[experimental] LuCl3: melting point = 895 °C
[experimental] PbSO4 (congruent): melting point = 1170 °C
[experimental] Na2B4O7 (orthorhombic): melting point = 742 °C
[experimental] Mn3B4 (incongruent): melting point = 1750 °C
[experimental] Mn (δ (bcc)): melting point = 1240 °C
[experimental] FeCl3(H2O)6 (hydromolysite): melting point = 37 °C
[experimental] N4S4: melting point = 180 °C
[experimental] Ca3SiO5 (alite, incongruent): melting point = 2150 °C
[experimental] Pu5Rh4 (incongruent (peritectic)): melting point = 1180 °C
[experimental] ReTe2: melting point = 935 °C
[experimental] CoS (β', congruent): melting point = 1200 °C
[experimental] Na0.49K0.51Br (minimum melting point of solid solution series): melting point = 644 °C
[experimental] ThS2 (Pnma, C23): melting point = 1900 °C
[experimental] NiBr2(H2O)6: melting point = 28 °C
[experimental] Zr: melting point = 1870 °C
[experimental] Fe3Al2(SiO4)3 (Ia-3d, almandine garnet): melting point = 1180 °C
[experimental] Rn: melting point = -71 °C
[experimental] Mg2Sn: melting point = 780 °C
[experimental] Cs2PdCl4 (congruent): melting point = 486 °C
[experimental] Cs2UCl5: melting point = 722 °C
[experimental] SnI2: melting point = 320 °C
[experimental] LiBr: melting point = 545 °C
[experimental] Xe (solid, at 611 mm Hg): melting point = -112 °C
[experimental] TiN (face-centred cubic): melting point = 3200 °C
[experimental] TcF4O (monoclinic): melting point = 134 °C
[experimental] K3CrCl6: melting point = 850 °C
[experimental] PCl4F: melting point = 177 °C
[experimental] KFeCl4: melting point = 243 °C
[experimental] NaFe(SO4)2 (dissociates in air, losing SO3): melting point = 690 °C
[experimental] H2S: melting point = -86 °C
[experimental] SF6 (above sublimation point, under pressure): melting point = -50 °C
[experimental] LaCo5 (incongruent, peritectic temperature): melting point = 1090 °C